Reported measurements

| compound | pressure derivative of the bulk modulus, experimental |
|---|---|
| V2O3 | 7.5 |
| Be | 3.5 |
| Au (Rydberg-Vinet fit, updated ruby pressure scale, 300 K) | 6 |
| Al | 3.9 |